Experimental results

Pb0.92La0.08(Zr0.65Ti0.35)0.98O3 (ceramic, effective r_c = (n3/n1)^3 r33 - r13, unclamped, poled, 10 um grains) | lab-measured | Pockels coefficient 523 pm/V
GaP (at 600 nm, r41, clamped) | lab-measured | Pockels coefficient 1.06 pm/V
BaTiO3 (P4mm, at 546 nm, tetragonal perovskite, effective rc = r33-(no/ne)^3 r13, unclamped) | lab-measured | Pockels coefficient 108 pm/V
Bi4Si3O12 (at 632.8 nm, r41, unclamped) | lab-measured | Pockels coefficient 0.54 pm/V
Ca2Nb2O7 (at 633 nm, r12, clamped, near 60 MHz) | lab-measured | Pockels coefficient 6.7 pm/V
LiIO3 (largest reported component) | lab-measured | Pockels coefficient 6.4 pm/V
KH2AsO4 (at 546 nm, r63, unclamped) | lab-measured | Pockels coefficient -10.9 pm/V
GaAs (at 10600 nm, cubic (-43m), r41) | lab-measured | Pockels coefficient 1.6 pm/V